Measured properties

composition, source, unit cell
"CaAl2Si2O7(OH)2(H2O) (lawsonite, 298 K)", experimental, "a = 8.787 Å, b = 5.836 Å, c = 13.123 Å"
"ZnO (P63mc, film, wurtzite, Al-doped, Al/Zn 0.01, sol-gel, annealed at 700 C)", experimental, "a = 3.242 Å, c = 5.196 Å"
"W5Ge3 (powder, W5Si3 type, quenched from 77 kbar synthesis)", experimental, "a = 9.81 Å, c = 4.92 Å"
"NdTeF (P4/nmm, PbFCl type)", experimental, "a = 4.487 Å, c = 7.345 Å"
"Mn4Si7 (P-4c2, Nowotny chimney ladder, tetragonal)", experimental, "a = 5.52 Å, c = 17.46 Å"
"Nd2(WO4)3 (monoclinic, 298 K)", experimental, "a = 7.753 Å, b = 11.602 Å, c = 11.538 Å"
Fe23Lu6 (cubic), experimental, a = 12.014 Å
CeO2 (cubic), experimental, a = 5.41 Å